Measured properties

CrB2 (hexagonal) by measurement -> Knoop hardness 2100 kgf/mm²
TaC (Fm-3m, NaCl type, 50 g load) by measurement -> Knoop hardness 1800 kgf/mm²
B4C (rhombohedral, 1000 g load, 298 K) by measurement -> Knoop hardness 2230 kgf/mm²
Fe3C (cementite) by measurement -> Knoop hardness 1150 kgf/mm²
TiB2 (ceramic, HK0.1, density above 95%, 873 K) by measurement -> Knoop hardness 1050 kgf/mm²
ZrB2 (P6/mmm, ceramic, HK0.1, >95% dense, 1273 K) by measurement -> Knoop hardness 800 kgf/mm²
AuSn by measurement -> Knoop hardness 67 kgf/mm²
SiC (ceramic, commercial sintered, density 3.10 g/cm3) by measurement -> Knoop hardness 2800 kgf/mm²
ZrC (approximate) by measurement -> Knoop hardness 2600 kgf/mm²
Al2SiO4F2 (topaz, 100 g load, average) by measurement -> Knoop hardness 1350 kgf/mm²
CdSe by measurement -> Knoop hardness 44.9 kgf/mm²
C (diamond, approximate, synthetic abrasive) by measurement -> Knoop hardness 7000 kgf/mm²
LiF (Fm-3m, (110) face, rocksalt, along [1-10]) by measurement -> Knoop hardness 116 kgf/mm²
WC (hexagonal, 1173 K) by measurement -> Knoop hardness 1500 kgf/mm²
Mo2C ((2-1-10) face, 100 g load, long diagonal perpendicular to c, as-grown, 298 K) by measurement -> Knoop hardness 1560 kgf/mm²
CrB by measurement -> Knoop hardness 2140 kgf/mm²